| composition | electron–phonon coupling constant, experimental |
|---|---|
| Ga (amorphous, tunnelling) | 1.94 |
| Nb0.55Rh0.45 (amorphous) | 0.66 |
| Nb0.3Mo0.7 (bcc, from measured Tc with mu* = 0.13, McMillan) | 0.29 |
| ThPt4Ge12 (polycrystal, filled skutterudite, McMillan) | 0.62 |
| Ti (P63/mmc, hcp, from Tc and Debye temperature with mu* = 0.17, McMillan) | 0.445 |
| La0.35Y0.65 (from Tc and Debye temperature with mu* = 0.17, McMillan) | 0.47 |
| La0.85Y0.15 (P63/mmc, dhcp, from Tc and Debye temperature with mu* = 0.17, McMillan) | 0.72 |
| Cd | 0.38 |
| Cs3C60 (body-centered orthorhombic, approximate value, bco-enriched sample, at 1 bar) | 0.18 |
| Ru | 0.4 |
| Cd2Re2O7 | 0.38 |
| Zr0.93Rh0.07 (bcc, from Tc and Debye temperature, mu* = 0.13 assumed, McMillan) | 0.8 |
| Cd2Re2O7 (α-pyrochlore) | 0.36 |
| Mo0.240Re0.204Ru0.299Pd0.117Pt0.140 (hcp) | 0.49 |
| V3Ga0.2Si0.8 (A15) | 0.67 |
| Zr (from Tc with mu* = 0.13, McMillan) | 0.45 |
| Ag0.68Al0.32 | 0.305 |
| Mg (point-contact (transport-like) lambda, free-electron model) | 0.28 |
| LaRhP (I41md) | 0.52 |
| MoC | 0.67 |
| NbN (film, from electron relaxation time, Debye phonon spectrum assumed, 298 K) | 0.95 |
| Cr (film, from relaxation rate using literature mean-square phonon frequency, 298 K) | 0.13 |
| La0.78Ga0.22 (amorphous, from low-temperature thermopower enhancement) | 1.1 |
| In0.50Tl0.50 (Fm-3m, fcc, tunnelling) | 0.835 |